Experimental results

Al2O3 (50 K) by measurement -> thermal conductivity 60 W/(cm K)
Al (purity at least 99.9%, 100 K) by measurement -> thermal conductivity 3 W/(cm K)
Ta (purity at least 99.9%, 1800 K) by measurement -> thermal conductivity 0.634 W/(cm K)
AlN (P63mc, wurtzite, synthetic crystal, oxygen 3e20 per cm3, sample 1, 300 K) by measurement -> thermal conductivity 2 W/(cm K)
C (Fd-3m, diamond, type IIa, 200 K) by measurement -> thermal conductivity 40.3 W/(cm K)
Al (purity at least 99.9%, 13 K) by measurement -> thermal conductivity 71.5 W/(cm K)
Zr (1600 K) by measurement -> thermal conductivity 0.29 W/(cm K)
SiC (hexagonal (listed as wurtzite)) by measurement -> thermal conductivity 4.9 W/(cm K)